Values from experiment

Task: give the experimental result for Pa (very-high-purity Van Arkel metal).
Answer: superconducting temperature 0.42 K